Measured properties

According to lab measurements, In2Se3 (β (hexagonal)) has a unit cell of a = 4.02 Å, c = 19.22 Å.
According to lab measurements, Ge3N4 (α) has a unit cell of a = 8.2 Å, c = 5.94 Å.
In the laboratory, NH4Cl (CsCl type) shows a unit cell of a = 3.86 Å.
In the laboratory, CaS2O3(H2O)6 shows a unit cell of a = 5.76 Å, b = 7.09 Å, c = 10.66 Å.
According to lab measurements, Cu2O (Pn-3m, cubic) has a unit cell of a = 4.2 Å.
According to lab measurements, K2PdBr6 (Fm-3m, K2PtCl6 type, cubic) has a unit cell of a = 10.27 Å.
In the laboratory, Sr1.1La0.6Ba0.3FeMoO6 (Fm-3m, polycrystal, cubic double perovskite) shows a unit cell of a = 7.93 Å.
In the laboratory, LiAlO2 (γ) shows a unit cell of a = 5.17 Å, c = 6.27 Å.